Measured properties

formula	unit cell (experimental)
HgTlSb4S7 (vaughanite)	a = 9.012 Å, b = 13.223 Å, c = 5.906 Å
TaCr2 (Fd-3m, MgCu2 type (C15), low-temperature form)	a = 6.961 Å
Rh2CuO4 (tetragonal spinel, pseudocubic spinel cell, 298 K)	a = 8.7 Å, c = 7.91 Å
As0.84Ge0.16 (α solid solution)	a = 3.708 Å, c = 10.731 Å
Cu3As (I-43d, domeykite)	a = 9.592 Å
Sr9Cd4Bi9 (Ca9Mn4Bi9 type)	a = 23.47 Å, b = 13.27 Å, c = 4.89 Å
Tl2Ba2Ca2Cu3O10 (I4/mmm)	a = 3.85 Å, c = 35.638 Å
GdCl3(H2O)6 (298 K)	c = 7.923 Å
TlCd(NO2)3 (perovskite)	a = 5.34 Å
Ba3In(PO4)3 (cubic)	a = 10.36 Å
Sr2(Ta0.88Nb0.12)2O7 (300 K)	a = 3.961 Å, b = 27.11 Å, c = 5.687 Å
BaCeO3 (perovskite, cubic perovskite cell)	a = 4.39 Å
PbZrO3 (orthorhombic perovskite, 298 K)	b = 11.74 Å, c = 8.2 Å
Pd (Fm-3m, ccp)	a = 3.889 Å
NiMnO3 (R-3, ilmenite, 298 K)	c = 13.59 Å
(NH4)2Ga2Ge2Se8 (monoclinic)	a = 7.462 Å, b = 12.302 Å, c = 17.633 Å